Measured properties

According to lab measurements, Pd0.9Pt0.1 (powder, fcc, 298 K) has a unit cell of a = 3.893 Å. In the laboratory, (ZrO2)0.88(Y2O3)0.12 (Fm-3m, cubic, typical composition, 12% yttria) shows a unit cell of a = 5.148 Å. According to lab measurements, Tc (P63/mmc, hcp) has a unit cell of a = 2.743 Å, c = 4.4 Å. According to lab measurements, Sr(Zn0.5W0.5)O3 (tetragonal perovskite) has a unit cell of a = 7.92 Å, c = 8.01 Å. According to lab measurements, K(UO2)(CrO4)(OH)(H2O)1.5 has a unit cell of a = 13.292 Å, b = 9.477 Å, c = 13.137 Å. In the laboratory, Co (P63/mmc, α (ε), close-packed hexagonal, 298 K) shows a unit cell of a = 2.501 Å, c = 4.066 Å. According to lab measurements, ZnGd6Si2S14 (hexagonal) has a unit cell of a = 9.849 Å, c = 5.611 Å. According to lab measurements, SmCo3B2 (P6/mmm, 298 K) has a unit cell of a = 5.101 Å.